Experimental results

composition & method & heat capacity [J/(mol K)] \\
\hline
CrB2 & experiment & 52.5 \\
TiO2 (P42/mnm, rutile, 293 K) & experiment & 56.16 \\
P (white, 298 K) & experiment & 24 \\
Nb (Im-3m, bcc, 293 K) & experiment & 25.26 \\
Pd (298 K) & experiment & 26.03 \\
W (Im-3m, bcc) & experiment & 24 \\
Be (hcp, 293 K) & experiment & 17 \\
La2Se3 (298.15 K) & experiment & 125.6 \\
MgCr2O4 (Fd-3m, spinel, 298 K) & experiment & 127 \\
TlHF2 (300.97 K) & experiment & 89.64 \\
Sm (300 K) & experiment & 28.6 \\
Ca12Al14O33 (298 K) & experiment & 1084.8 \\
Yb & experiment & 25.7 \\
La (III) & experiment & 27.6 \\
In & experiment & 27.28 \\
Al (mean over 20-100 C, 293 to 373 K) & experiment & 24.8 \\